Laboratory data

Experiment gives Cd0.492Mn0.508Se (P63mc, wurtzite, solid solution at the miscibility limit, equilibrated at 500-1100 C) a unit cell of a = 4.234 Å, c = 6.916 Å.

Experiments find that Ca(BH4)2 (P42/m, β) has a unit cell of a = 6.947 Å, c = 4.366 Å.

Experiments find that YBa2Cu3O7 (polycrystal, orthorhombic Y-123) has a unit cell of a = 3.824 Å, b = 3.886 Å, c = 11.681 Å.

Experiment gives S4N2 (P42nm, 278 K) a unit cell of a = 11.25 Å, c = 3.836 Å.

Experiment gives Ca5(AsO3OH)2(AsO4)2(H2O)4 (sainfeldite) a unit cell of a = 18.781 Å, b = 9.82 Å, c = 10.191 Å.

Experiment gives Ti0.53Fe0.47 (Pm-3m, B2 (CsCl type)) a unit cell of a = 2.986 Å.

Experiment gives Np (α, orthorhombic, 293 K) a unit cell of b = 4.887 Å, c = 6.663 Å.

Experiment gives Ho0.8Hf0.2Al3 (Pm-3m, AuCu3 type) a unit cell of a = 4.201 Å.